Task: give the experimental result for K6Sn2Se6 (monoclinic, 203 K).
Answer: monoclinic angle β 115.86 °

Q: What monoclinic angle β has been measured for K6(UO2)B16O24(OH)8(H2O)12?
A: 94.74 °.

Task: give the experimental result for Cu2S (chalcocite (monoclinic, pseudo-orthorhombic)).
Answer: monoclinic angle β 90 °

Task: give the experimental result for Nd2(SO4)3(H2O)5 (monoclinic C2/c).
Answer: monoclinic angle β 120.05 °

Task: give the experimental result for Eu(OH)MoO4 (anhydrous, hydrothermally grown).
Answer: monoclinic angle β 113 °

Task: give the experimental result for Li13.33(Ge0.333P0.667O4)4 (powder, γII-Li3PO4 type).
Answer: monoclinic angle β 90.1 °

Task: give the experimental result for Sn4SI6 (monoclinic).
Answer: monoclinic angle β 93.42 °

Task: give the experimental result for CdV2O6(H2O)4.
Answer: monoclinic angle β 111.72 °

Q: What monoclinic angle β has been measured for O2 (α)?
A: 117.8 °.

Q: What monoclinic angle β has been measured for O (α, mC4, 4.2 K)?
A: 132.53 °.

Q: What monoclinic angle β has been measured for Ca2NbFeO6 (monoclinic perovskite, simple perovskite subcell)?
A: 91.2 °.

Task: give the experimental result for Ca4Al8Si8O32(H2O)16 (gismondine).
Answer: monoclinic angle β 92.5 °